Reported measurements

- FeS (P63/mmc, NiAs type, 298 K): formation enthalpy (measured) -95 kJ/mol
- Sb2S3 (stibnite, 298.15 K): formation enthalpy (measured) -151 kJ/mol
- CdS (P63mc, greenockite, 298.15 K): formation enthalpy (measured) -150 kJ/mol
- NaOH (298.15 K): formation enthalpy (measured) -426 kJ/mol
- Co3O4 (298 K): formation enthalpy (measured) -854 kJ/mol
- K2O3 (298 K): formation enthalpy (measured) -523 kJ/mol
- P (red, triclinic, 298 K): formation enthalpy (measured) -18 kJ/mol
- NaIO3 (rhombic, 298 K): formation enthalpy (measured) -480 kJ/mol